Reported measurements

La0.5Ca0.5MnO3 (approximate; ferromagnetic phase above the antiferromagnetic transition) was studied experimentally, and its Curie temperature equals 260 K.
As measured, UAsTe (I4/mmm, UGeTe type) is found to have a Curie temperature of 66 K.
Tm3Fe5O12 was studied experimentally, and its Curie temperature equals 549 K.
GdAl2 was studied experimentally, and its Curie temperature equals 165 K.